Measured properties

Experiments find that Ni3P (I-4, Ni3P type, annealed at 850 °C, in Ni-P-Sn multiphase sample) has a unit cell of c = 4.388 Å.